Reported measurements

compound & method & formation enthalpy [kJ/mol] \\
\hline
Gd2O3 & experiment & -1839 \\
Co2P (298 K) & experiment & -196 \\
PbSeO4 (298 K) & experiment & -609.2 \\
FeS2 (pyrite, 298 K) & experiment & -171.5 \\
HgO (trigonal, 298.15 K) & experiment & -90.18 \\
CrB2 (298.15 K) & experiment & -94.1 \\
Tb(NO3)3(H2O)6 (298.15 K) & experiment & -3054 \\
CuS (298 K) & experiment & -52 \\
CrBr3 (trigonal) & experiment & -400 \\
Ca2MgSi2O7 (akermanite, 298 K) & experiment & -3877.2 \\
Ni3Si & experiment & -140.6 \\
ReO2 (298 K) & experiment & -424.7 \\
CaFe2O4 (298 K) & experiment & -1479.5 \\
BaO2 (298 K) & experiment & -642 \\
Lu2O3 (298 K) & experiment & -1896 \\
CdI2 (CdI2 type) & experiment & -203 \\
SrCl2(H2O)2 & experiment & -1436 \\
PdO2(H2O)2 (amorphous) & experiment & -676 \\
Hg2Cl2 (calomel, 298 K) & experiment & -265.37 \\
ZrC (298 K) & experiment & -188 \\
CaAl4O7 (grossite, 298 K) & experiment & -3999 \\
FeO(OH) (orthorhombic) & experiment & -559 \\
S (β (monoclinic), relative to rhombic sulfur, 298 K) & experiment & 0.33 \\
NiAl2O4 (cubic, 298 K) & experiment & -1920.5 \\
Gd9.33(SiO4)6O2 (oxyapatite, 298 K) & experiment & -14403 \\
MnSO4 (298 K) & experiment & -1065.3 \\
BeSO4 (298 K) & experiment & -1201 \\
Ba2CaPuO6 (298.15 K) & experiment & -3067.5 \\
Cu5FeS4 (tetragonal, 298 K) & experiment & -380.3 \\
MgCu2 (Fd-3m, C15) & experiment & -35 \\
CoCl2 (CdCl2 type) & experiment & -313 \\
Ca6Al2(SO4)3(OH)12(H2O)26 (trisulfate, 298 K) & experiment & -17212 \\